By experiment, one obtains for Eu2O3 (cubic, relative to EuF3/SmF3; first of two listed values, for Eu) an isomer shift of 0.88 mm/s.
Measurements on FeNi (taenite, against metallic Fe, for Fe, 298 K) yield an isomer shift of 0.02 mm/s.
Measurements on ICl (129I, relative to ZnTe, for I, 77 K) yield an isomer shift of 1.73 mm/s.
By experiment, one obtains for SnMg2O4 (Fd-3m, inverse spinel, against SnO2, approximate, for Sn) an isomer shift of 0.1 mm/s.
Measurements on In2Te3 (against ZnTe source, for Te) yield an isomer shift of 0.2 mm/s.
By experiment, one obtains for FeCl2 (relative to stainless steel, second-order Doppler shift included, for Fe) an isomer shift of 1.19 mm/s.
By experiment, one obtains for NpTe2 (237Np, against NpAl2, for Np, 4.2 K) an isomer shift of 27.5 mm/s.
Measurements on FeSiO3 (P21/c, powder, clinoferrosilite, M2 site, Fe2+, relative to alpha-Fe, for Fe, 298 K) yield an isomer shift of 1.124 mm/s.
By experiment, one obtains for Fe2O3 (maghemite, against metallic Fe, octahedral B site, for Fe, 80 K) an isomer shift of 0.48 mm/s.
By experiment, one obtains for Y2BaZnO5 (powder, against alpha-Fe; dilute Fe dopant, signal of 48% area, for Fe) an isomer shift of 0.15 mm/s.
Measurements on Gd (155Gd, against GdF3, for Gd) yield an isomer shift of -0.678 mm/s.
Measurements on Fe2O3 (hematite, relative to alpha-Fe; hematite in coal coke, for Fe, 298 K) yield an isomer shift of 0.368 mm/s.